The band gap in Cu2BaSnSe2S2 amounts to 1.63 eV.

(TaSe4)2I is a narrow-gap material. Its band gap is 0.26 eV.

The conduction band of GeSe lies 1.16 eV above its valence band.

What is the band gap of Ga2.5As1.5Se1.5? It is 1.6 eV.